Experimental results

Researchers measured CeSi1.71 (orthorhombic) and found that its magnetic order is ferromagnetic. When CrAu4 (I4/m, Ni4Mo type, inferred from susceptibility maximum) is measured, the magnetic order is antiferromagnetic. Researchers measured Mn3N2 (face-centered tetragonal rock salt-type) and found that its magnetic order is antiferromagnetic. Researchers measured Fe2O3 (α, canted, with weak ferromagnetism) and found that its magnetic order is antiferromagnetic. Researchers measured Fe2O3 (maghemite (γ, defect inverse spinel)) and found that its magnetic order is ferrimagnetic. When CeRu2Al10 (YbFe2Al10 type) is measured, the magnetic order is antiferromagnetic. Researchers measured MnO2 (tetragonal) and found that its magnetic order is antiferromagnetic. When GdAl2 (Laves) is measured, the magnetic order is ferromagnetic. When PrTiO3 (perovskite, canted) is measured, the magnetic order is antiferromagnetic. When Gd17Co83 (amorphous, film) is measured, the magnetic order is ferrimagnetic. Researchers measured AgF2 (rutile-related) and found that its magnetic order is antiferromagnetic. Researchers measured Sr2FeOsO6 (double perovskite) and found that its magnetic order is antiferromagnetic. Researchers measured La0.7Sr0.2Na0.1MnO3 and found that its magnetic order is ferromagnetic. Researchers measured Ir2MnAl (L21) and found that its magnetic order is antiferromagnetic. Researchers measured Mn3SnN (antiperovskite, noncollinear) and found that its magnetic order is antiferromagnetic. Researchers measured BiFeO3 (perovskite, G-type with incommensurate spin cycloid, at room temperature) and found that its magnetic order is antiferromagnetic. When LaCoPO (P4/nmm, ZrCuSiAs type) is measured, the magnetic order is ferromagnetic. When Fe2CoGa is measured, the magnetic order is ferromagnetic. When FeSO4 (α) is measured, the magnetic order is antiferromagnetic. Researchers measured Eu0.95Sr0.05S and found that its magnetic order is ferromagnetic. Researchers measured NdMnSi2 (TbFeSi2 type) and found that its magnetic order is ferromagnetic. When YbMo6S8 (Chevrel phase) is measured, the magnetic order is antiferromagnetic. Researchers measured CeAuSb2 (zero field) and found that its magnetic order is antiferromagnetic. Researchers measured Fe2O3 (R-3c, haematite, imperfect, spin-canted with weak net moment) and found that its magnetic order is antiferromagnetic. Researchers measured ErFe3(BO3)4 (easy-plane) and found that its magnetic order is antiferromagnetic. When La0.35Nd0.35Ca0.3MnO3 (perovskite) is measured, the magnetic order is ferromagnetic. When CrO2 (rutile type) is measured, the magnetic order is ferromagnetic. Researchers measured Fe3O4 (cubic ferrite) and found that its magnetic order is ferrimagnetic. When EuCu2Ge2 is measured, the magnetic order is antiferromagnetic. When CaCu3Mn4O12 (A-site-ordered perovskite) is measured, the magnetic order is ferrimagnetic. When Li2RuO3 is measured, the magnetic order is antiferromagnetic. Researchers measured RbMnF3 and found that its magnetic order is antiferromagnetic.